Reported measurements

- Sn (gray tin, diamond cubic, 298 K): electron mobility (experimental) 0.2 m²/(V s)
- Bi2Te3: electron mobility (experimental) 0.11 m²/(V s)